- Si ((100) face, p-type Si; silicide is Si-deficient YbSi2-x, polycrystalline, formed by solid-state reaction, with YbSi2, 298 K): Schottky barrier for holes (measured) 0.85 eV
- GaAs (p-type, effective barrier through 5 nm AlAs interlayer, with MnAl): Schottky barrier for holes (measured) 0.55 eV
- Si ((100) face, 1e+17 carriers per cm³, p-type; effective barrier lowered by about 10% facets at inhomogeneous epitaxial interface, with NiSi2): Schottky barrier for holes (measured) 0.5 eV
- GaAs ((100) face, p-type, with Pd): Schottky barrier for holes (measured) 0.5 eV
- CuInSe2 (with Al): Schottky barrier for holes (measured) 0.8 eV
- GaAs (with Au): Schottky barrier for holes (measured) 0.52 eV
- SiC (P63mc, 1e+20 carriers per cm³, 4H, annealed ohmic contact, Al-implanted p-type (Al concentration given), thermionic field emission fit, with Ni2Si): Schottky barrier for holes (measured) 0.75 eV
- GaAs (p-type, 3.0 ML Ga interlayer, with Sb): Schottky barrier for holes (measured) 0.46 eV